Values from experiment

LiTaO3 (at 633 nm, r13, high frequency (radio frequency or higher)) by measurement -> Pockels coefficient 7.5 pm/V
LiNbO3 (R3c, r51, clamped, congruent composition) by measurement -> Pockels coefficient 28 pm/V
LiNbO3 (at 1150 nm, r13) by measurement -> Pockels coefficient 7 pm/V
AgGaS2 (at 633 nm, r41, unclamped) by measurement -> Pockels coefficient 4 pm/V
GaAs (at 1060 nm, r14, from LO and TO Raman efficiencies) by measurement -> Pockels coefficient 1.5 pm/V
KH2PO4 (at 546 nm, r63, clamped, magnitude only) by measurement -> Pockels coefficient 8.8 pm/V
Ba2NaNb5O15 (r33, unclamped (low frequency), 298 K) by measurement -> Pockels coefficient 48 pm/V
InP (at 1060 nm, r41, unclamped) by measurement -> Pockels coefficient 1.45 pm/V
LiNbO3 (r51) by measurement -> Pockels coefficient 32.6 pm/V
CdS (greenockite, r33) by measurement -> Pockels coefficient 2.9 pm/V
LiNbO3 (at 633 nm, r222 (r22), unclamped, absolute value, congruent doped with 0.25 mol% In, 298 K) by measurement -> Pockels coefficient 5.4 pm/V
KNbO3 (at 633 nm, r33) by measurement -> Pockels coefficient 64 pm/V
NH4H2PO4 (tetragonal -42m, r63, clamped (high frequency)) by measurement -> Pockels coefficient 5.5 pm/V
ZnTe (at 590 nm, cubic, -43m, r41, unclamped) by measurement -> Pockels coefficient 4.45 pm/V
CdS (r33, unclamped) by measurement -> Pockels coefficient 2.4 pm/V
LiNbO3 (at 500 nm, r51) by measurement -> Pockels coefficient 28 pm/V